Experimental results

| composition | heat of adsorption [eV], measured |
|---|---|
| NaCl (binding energy of single adsorbed atoms, for Al) | 0.6 |
| BN (hexagonal, differential heat, limit of zero coverage, for CFCl3, 240.9 K) | 0.2667 |
| W ((110) face, single adatom binding energy, derived from desorption field relative to W adatom, for Rh) | 7 |
| Fe (zero coverage, for CO) | 2 |
| Mo (polycrystal, mean desorption energy, neutrals and ions averaged, for Cl) | 4.12 |
| W ((110) face, initial adsorption energy, for Ba) | 4.68 |
| W ((112) face, single adatom binding energy, derived from desorption field relative to W adatom, for Ir) | 4.1 |
| W (adsorbed and desorbed as positive ion, for K+) | 2.55 |